According to lab measurements, V4C3 (face-centred cubic, nominal composition, carbon-vacancy defect structure) has a unit cell of a = 4.152 Å.